Experimental results

MgAl2O4 (ceramic, dense-sintered, 473 K) | measured | thermal conductivity 13 W/(m K)
AlN (ceramic, sintered, density 3.25 g/cm3, 298 K) | measured | thermal conductivity 170 W/(m K)
BeO (polycrystal, pure, hot pressed, 422 K) | measured | thermal conductivity 159 W/(m K)
Ni0.78Cr0.22 (80 Ni, 20 Cr, taken as weight percent, 373 K) | measured | thermal conductivity 14 W/(m K)
SiC (film, 3C, LPCVD thin film membrane, approximate, maximum value, 353 K) | measured | thermal conductivity 73 W/(m K)
Cu (residual resistivity ratio 50, 70 K) | measured | thermal conductivity 561 W/(m K)
Al2O3 (ceramic, α, purity >99.9%, solid-state sintered, 298 K) | measured | thermal conductivity 39 W/(m K)
Ta (annealed) | measured | thermal conductivity 54 W/(m K)
Cu2GeTe3 (sample with excess Te) | measured | thermal conductivity 13 W/(m K)
Ni (273 K) | measured | thermal conductivity 93 W/(m K)
KGd(WO4)2 (undoped) | measured | thermal conductivity 3.8 W/(m K)
Al6Si2O13 (ceramic, mullite, 1273 K) | measured | thermal conductivity 5 W/(m K)